{"formula": "NiSeO3(H2O)2 (crystalline form, 298 K)", "source": "measured", "formation enthalpy [kcal/mol]": -275}
{"formula": "TlBr (298 K)", "source": "measured", "formation enthalpy [kcal/mol]": -42}
{"formula": "Sb4O6 (senarmontite, 298 K)", "source": "measured", "formation enthalpy [kcal/mol]": -337}
{"formula": "MgAl2O4 (Fd-3m, spinel, 298 K)", "source": "measured", "formation enthalpy [kcal/mol]": -553}
{"formula": "GeI4", "source": "measured", "formation enthalpy [kcal/mol]": -31}
{"formula": "MgSO4(H2O)4 (298 K)", "source": "measured", "formation enthalpy [kcal/mol]": -597}
{"formula": "P4N4Cl8 (relative to white phosphorus)", "source": "measured", "formation enthalpy [kcal/mol]": -259}
{"formula": "BaS (298 K)", "source": "measured", "formation enthalpy [kcal/mol]": -108}
{"formula": "HgI2", "source": "measured", "formation enthalpy [kcal/mol]": -24}
{"formula": "VI3 (298 K)", "source": "measured", "formation enthalpy [kcal/mol]": -65}
{"formula": "ThS1.03 (298 K)", "source": "measured", "formation enthalpy [kcal/mol]": -95}
{"formula": "NiBr2 (CdCl2 type, 298 K)", "source": "measured", "formation enthalpy [kcal/mol]": -54}
{"formula": "LaAl4 (298 K)", "source": "measured", "formation enthalpy [kcal/mol]": -42}
{"formula": "In2S3 (298 K)", "source": "measured", "formation enthalpy [kcal/mol]": -85}
{"formula": "La2S3 (Ce2S3 type, 298 K)", "source": "measured", "formation enthalpy [kcal/mol]": -292}
{"formula": "BeSO4 (α, 298 K)", "source": "measured", "formation enthalpy [kcal/mol]": -287}
{"formula": "Mn5Al8 (298 K)", "source": "measured", "formation enthalpy [kcal/mol]": -41}
{"formula": "SrSiO3 (298 K)", "source": "measured", "formation enthalpy [kcal/mol]": -390}
{"formula": "GdSb (Fm-3m, NaCl type)", "source": "measured", "formation enthalpy [kcal/mol]": -66}
{"formula": "As2Te3 (298 K)", "source": "measured", "formation enthalpy [kcal/mol]": -9}
{"formula": "Cr3C2 (orthorhombic)", "source": "measured", "formation enthalpy [kcal/mol]": -21}
{"formula": "TbTl3 (Pm-3m, AuCu3 type, 298 K)", "source": "measured", "formation enthalpy [kcal/mol]": -34}
{"formula": "NiF2 (298 K)", "source": "measured", "formation enthalpy [kcal/mol]": -158}
{"formula": "Nd2(SO4)3 (298 K)", "source": "measured", "formation enthalpy [kcal/mol]": -948}
{"formula": "Sr2U3O11 (298 K)", "source": "measured", "formation enthalpy [kcal/mol]": -1240}
{"formula": "HgBr2 (298 K)", "source": "measured", "formation enthalpy [kcal/mol]": -41}
{"formula": "K2S2O6 (298 K)", "source": "measured", "formation enthalpy [kcal/mol]": -419}
{"formula": "Fe0.947O (wustite, 298 K)", "source": "measured", "formation enthalpy [kcal/mol]": -64}
{"formula": "Mo5Si3 (tetragonal T1, 298 K)", "source": "measured", "formation enthalpy [kcal/mol]": -67}
{"formula": "K2S4(H2O)0.5", "source": "measured", "formation enthalpy [kcal/mol]": -151}
{"formula": "BeF2 (β-cristobalite type, 298 K)", "source": "measured", "formation enthalpy [kcal/mol]": -242}
{"formula": "MnAs (298 K)", "source": "measured", "formation enthalpy [kcal/mol]": -14}